[experimental] CdSe (P63mc, wurtzite, unintentionally doped): hole mobility = 50 cm²/(V s)
[experimental] ZnSiAs2 (I-42d, 4.3e+17 carriers per cm³, p-type, 2% Se doped, Hall, 298 K): hole mobility = 20 cm²/(V s)